Reported measurements

CaMgSi2O6 (C2/c, at 589 nm, diopside, natural, near-ideal composition, least principal value) by measurement -> refractive index 1.664
Al (film, at 546 nm) by measurement -> refractive index 0.82
Si (at 1097 nm) by measurement -> refractive index 3.553
Na4Ca3Al10O20 (at 589 nm, mean index) by measurement -> refractive index 1.592
CaMg0.97Fe0.03(CO3)2 (R-3, at 589 nm, dolomite, in the basal plane) by measurement -> refractive index 1.69
Bi4Ge3O12 (I-43d, 1% Nd-doped laser crystal, listed for 1.064 um emission) by measurement -> refractive index 2.04
BaCu3(VO4)2(OH)2 (C2/c, at 589 nm, vesignieite, least principal value) by measurement -> refractive index 2.053
PbF2 (infrared) by measurement -> refractive index 1.63
GaAs (zinc blende) by measurement -> refractive index 3.2
SrSiO3 (amorphous, at 589 nm) by measurement -> refractive index 1.633
RbH2PO4 (at 347 nm, in the basal plane, 293 K) by measurement -> refractive index 1.53
CsI (at 489 nm) by measurement -> refractive index 1.8115
As20Ge20S60 (amorphous, film, at 632.8 nm, after halogen lamp exposure) by measurement -> refractive index 2.3
Cs2Zn(SO4)2(H2O)6 (at 671 nm, greatest principal value) by measurement -> refractive index 1.5064
GaN (hexagonal, at the band gap energy) by measurement -> refractive index 2.67
Tl2Mg(SO4)2(H2O)6 (at 589 nm, greatest principal value) by measurement -> refractive index 1.5949
AlN (at 413 nm, hexagonal, at photon energy 3 eV) by measurement -> refractive index 2.15
HgS (at 10000 nm, cinnabar, along c) by measurement -> refractive index 2.8522
SrCr2O7(H2O)3 (at 589 nm, monoclinic, least principal value) by measurement -> refractive index 1.7146
AlH(UO2)(PO4)(OH)3(H2O)4 (at 589 nm, ranunculite, greatest principal value) by measurement -> refractive index 1.67
KClO4 (orthorhombic, anisotropic crystal) by measurement -> refractive index 1.4737
Pt(NH3)2(NO2)Cl (isomer with NH3 trans to NH3, greatest principal value) by measurement -> refractive index 1.79
FeAsO4(H2O)2 (at 589 nm, scorodite, natural crystal, Tsumeb, Namibia, least principal value) by measurement -> refractive index 1.785
SiO2 (amorphous, at 588 nm, synthetic fused silica, HPFS 7980) by measurement -> refractive index 1.4585